Reported measurements

In the laboratory, DyH2 shows a Néel temperature of 5 K.
According to lab measurements, PrBa2Cu3O7 (rare-earth sublattice ordering, for Pr) has a Néel temperature of 17 K.